Measured properties

formula	volume thermal expansion coefficient (measured) [10⁻⁶/K]
Pb0.94Cd0.06TiO3 (ceramic, perovskite, mean, below Curie temperature)	-24
KH2PO4 (KDP type, mean over the temperature range investigated)	100.4
Cu (800 K)	60.9
C (diamond, 273 to 373 K)	3.6
MgAl2O4 (spinel, 298 K)	19.3
Fe3O4 (300 K)	35.6
BaCO3 (hexagonal, 1093 to 1233 K)	93
CsBr (Pm-3m, bcc, 300 K)	138
P4O10 (78 to 195 K)	170
NaCl (Fm-3m, B1, 193 to 273 K)	110
AlI3 (mean over range, 90 to 195 K)	190
Al2SiO5 (Pnma, sillimanite, 298 to 1173 K)	14.7
CrOCl (Pmmn, FeOCl type, 78 to 300 K)	23
I2 (298 K)	279
Pt (298 K)	26
Na2B4O7(H2O)10 (borax, 85 to 290 K)	100